Experimental results

KO2 (298 K) | experimental | formation enthalpy -67 kcal/mol